By experiment, one obtains for Ni (annealed bulk; value depends on magnetisation state, 300 K) a Young's modulus of 221 GPa. By experiment, one obtains for Si (Fd-3m, diamond, along [111]) a Young's modulus of 186.5 GPa. By experiment, one obtains for AlN a Young's modulus of 327 GPa. By experiment, one obtains for Ta (bcc, 293 K) a Young's modulus of 190 GPa.